{"formula": "ZnS (polycrystal, 327 K)", "source": "experimental", "thermal conductivity [W/(m K)]": 15.5}
{"formula": "W (400 K)", "source": "experimental", "thermal conductivity [W/(m K)]": 158}
{"formula": "La2Zr2O7 (pyrochlore, approximate, at elevated temperature up to about 800 C)", "source": "experimental", "thermal conductivity [W/(m K)]": 1.55}
{"formula": "Fe (573 K)", "source": "experimental", "thermal conductivity [W/(m K)]": 51}
{"formula": "Cu (bulk, 300 K)", "source": "experimental", "thermal conductivity [W/(m K)]": 401}
{"formula": "Mg0.78Fe0.22SiO3 (orthopyroxene (bronzite))", "source": "experimental", "thermal conductivity [W/(m K)]": 4.16}
{"formula": "Fe (nominal value, reference material for 2-1000 K)", "source": "experimental", "thermal conductivity [W/(m K)]": 76}
{"formula": "Ga (along b, 273 K)", "source": "experimental", "thermal conductivity [W/(m K)]": 88.6}